Experiments find that TlBa2Ca3Cu4O11 (Tl-1234) has a superconducting temperature of 122 K.
Experiment gives Bi2Sr2CaCu2O8 (Bi-2212, approximate) a superconducting temperature of 85 K.
Experiments find that La80Au20 (amorphous, liquid-quenched metallic glass) has a superconducting temperature of 3.5 K.
Experiments find that Nb5Sb4 has a superconducting temperature of 8.6 K.
Experiment gives CaAlSi (AlB2 type) a superconducting temperature of 7.8 K.
Experiment gives Ho0.6Er0.4Rh4B4 (upper transition of reentrant superconductor) a superconducting temperature of 7.2 K.
Experiment gives La1.59Na0.41CuO4 (resistive onset) a superconducting temperature of 25 K.
Experiments find that Nb3Ge (Pm-3n, A15, midpoint, unirradiated, as-deposited) has a superconducting temperature of 20 K.
Experiment gives HgBa2Ca2Cu3O8 (P4/mmm, HBCCO-1223, partly Tl-substituted, excess oxygen) a superconducting temperature of 138 K.
Experiments find that YBa2Cu3O6.95 (grown in YSZ crucible) has a superconducting temperature of 92 K.
Experiments find that Mo6Na2S8 has a superconducting temperature of 8.6 K.
Experiment gives Ti0.5Ta0.5 a superconducting temperature of 7.4 K.
Experiments find that Hf0.075Ta0.075W0.075Pt0.075Re0.7 (I-43m, α-Mn type) has a superconducting temperature of 5.7 K.
Experiments find that HgBa2CuO4.065 (approximate value) has a superconducting temperature of 90 K.
Experiment gives Nb0.05Ta0.95 a superconducting temperature of 4.5 K.
Experiment gives (Cu0.75Mo0.25)Sr2(Ce0.67Y0.33)3Cu2O11 (P4/mmm, highest Tc, O11+delta) a superconducting temperature of 55 K.